Experimental results

compound & method & Schottky barrier for holes [eV] \\
\hline
Si (p-type, typical value, with Au) & experiment & 0.34 \\
Si ((001) face, p-type, laterally homogeneous contact, with CrSi2) & experiment & 0.44 \\
C (film, diamond, polycrystalline film, with Al) & experiment & 1.1 \\
GaAs (with Hf, 300 K) & experiment & 0.68 \\
GaAs (interface Fermi level above valence-band maximum, with Al) & experiment & 0.62 \\
GaAs (interface Fermi level above valence-band maximum, with Au) & experiment & 0.52 \\
GaAs ((110) face, p-type, atomically clean surface, with Ag, 77 K) & experiment & 0.44 \\
CuInSe2 (effective barrier height, with Al) & experiment & 0.8 \\
SiC (P63mc, 1.2e+16 carriers per cm³, 4H, p-type, with Ti, 300 K) & experiment & 1.9 \\
GaN (p-type, chemically cleaned, air-exposed, with Al) & experiment & 2.5 \\
GaAs (p-type, effective barrier through 5 nm AlAs interlayer, with MnAl) & experiment & 0.55 \\
Si ((111) face, p-type, with TiN) & experiment & 0.57 \\
Si (p-type, with IrSi) & experiment & 0.13 \\
Si (p-type, with IrSi) & experiment & 0.15 \\
GaAs (5e+16 carriers per cm³, p-type, contact annealed at 320 C for 3 min, with Au) & experiment & 0.5 \\
Si (typical value, clean interface, zero field, with Au, 300 K) & experiment & 0.34 \\
GaP (interface Fermi level above valence-band maximum, with Al) & experiment & 1.2 \\
Si ((100) face, p-type Si, ideality factor 1.04, with YbSi1.8, 298 K) & experiment & 0.82 \\
BP (p-type, atomically clean surface, with Au, 300 K) & experiment & 0.87 \\
Cu2O (approximate onset, with Cu) & experiment & 0.8 \\
C (diamond, with Au, 300 K) & experiment & 1.7 \\
Si (p-type Si, infrared detector diode, with PtSi) & experiment & 0.27 \\
Si (typical value, p-type, with Al) & experiment & 0.58 \\
GaAs (thick diode, with Hg) & experiment & 0.68 \\